Reported measurements

Task: give the experimental result for BaZrO3 (cubic perovskite).
Answer: static permittivity 43

Task: give the experimental result for LiNbO3 (from extrapolated A1 soft-mode polariton dispersion, along c, 298 K).
Answer: static permittivity 26

Task: give the experimental result for Al2O3 (film, approximate, gate dielectric).
Answer: static permittivity 9

Task: give the experimental result for LaGaO3 (orthorhombic perovskite).
Answer: static permittivity 27

Task: give the experimental result for BaTi4O9 (microwave frequency, dielectric resonator material).
Answer: static permittivity 38

Q: What static permittivity has been measured for Pb5(PO4)3Cl (pyromorphite, at about 100 MHz, in the basal plane)?
A: 26.5.

Task: give the experimental result for CaTiO3.
Answer: static permittivity 170

Task: give the experimental result for TiO2 (P42/mnm, rutile, neither constant stress nor constant strain, in the basal plane).
Answer: static permittivity 85

Q: What static permittivity has been measured for Mg3CoNb2O9 (ceramic, at microwave frequency)?
A: 12.3.

Q: What static permittivity has been measured for KCl (Fm-3m, NaCl structure, 75 K)?
A: 4.55.

Task: give the experimental result for S (freshly cast, at 400 MHz).
Answer: static permittivity 3.95

Q: What static permittivity has been measured for SrCr0.5Nb0.5O3 (ceramic, microwave frequency)?
A: 35.